It takes around 1.95 eV to lift an electron across the energy gap of Na8Mn2(Ge2Se6)2. Li2MnSnSe4's energy gap is 2.03 eV.